Experimental results

- Cu90.36Zn9.0Sn0.14Zr0.50 (polycrystal, solid solution, homogenized at 800 C and quenched): microindentation hardness (lab-measured) 157 kgf/mm²
- ZrC (Fm-3m, NaCl type): microindentation hardness (lab-measured) 2560 kgf/mm²
- TiN (Fm-3m, B1, 50 g load): microindentation hardness (lab-measured) 2450 kgf/mm²
- TiC (cubic (A1)): microindentation hardness (lab-measured) 3200 kgf/mm²
- Fe3Mo3C (M6C, complex fcc, 50 g load): microindentation hardness (lab-measured) 1350 kgf/mm²
- WSi2 (I4/mmm, MoSi2-type, C11b, 100 g load): microindentation hardness (lab-measured) 1200 kgf/mm²
- MoC (η, hexagonal): microindentation hardness (lab-measured) 2200 kgf/mm²
- Al (load 20 g, most frequent value): microindentation hardness (lab-measured) 24 kgf/mm²
- CrN (face-centred cubic): microindentation hardness (lab-measured) 1090 kgf/mm²
- ScSi: microindentation hardness (lab-measured) 1000 kgf/mm²
- Ta2N (load 50 g): microindentation hardness (lab-measured) 1220 kgf/mm²
- InAs: microindentation hardness (lab-measured) 380 kgf/mm²
- CuI: microindentation hardness (lab-measured) 19 kgf/mm²
- HfSi2 (Cmcm, ZrSi2 type, 100 g load): microindentation hardness (lab-measured) 865 kgf/mm²
- Ge0.816Si0.184 (polycrystal, as-crystallized at 3600-10000 deg/min, homogeneous grains): microindentation hardness (lab-measured) 920 kgf/mm²
- ZnGeAs2: microindentation hardness (lab-measured) 700 kgf/mm²
- As2Se3 (amorphous, vitreous): microindentation hardness (lab-measured) 128 kgf/mm²
- In2S3 (20 g load): microindentation hardness (lab-measured) 280 kgf/mm²
- VB (Cmcm, Bf, CrB type, approximate, 50 g load): microindentation hardness (lab-measured) 2300 kgf/mm²
- Fe (film, deposited at 400 °C, 298 K): microindentation hardness (lab-measured) 120 kgf/mm²
- FeB: microindentation hardness (lab-measured) 1900 kgf/mm²
- Ce2S3: microindentation hardness (lab-measured) 403 kgf/mm²
- TiC (Fm-3m, B1, 50 g load): microindentation hardness (lab-measured) 3200 kgf/mm²
- Co37.5Fe37.5B10Si15 (amorphous, as-quenched metallic glass): microindentation hardness (lab-measured) 790 kgf/mm²
- B12C (50 g load): microindentation hardness (lab-measured) 4100 kgf/mm²
- ZrSi2 (Cmcm, C49 orthorhombic, 100 g load): microindentation hardness (lab-measured) 1030 kgf/mm²
- TaC: microindentation hardness (lab-measured) 1790 kgf/mm²
- CrN (21.0% N, load 50 g): microindentation hardness (lab-measured) 1090 kgf/mm²
- FeB (film, boride diffusion layer grown on the metal): microindentation hardness (lab-measured) 2000 kgf/mm²
- YB12 (Fm-3m, UB12 type, 100 g load, 10 s loading time, 293 K): microindentation hardness (lab-measured) 3200 kgf/mm²
- Cr3C2 (120 g load): microindentation hardness (lab-measured) 2160 kgf/mm²
- ZrB12 (Fm-3m, D2f, cubic, 50 g load): microindentation hardness (lab-measured) 2500 kgf/mm²